## GdB2 (P6/mmm, AlB2 type)
Experimental results
unit cell: c = 3.933 Å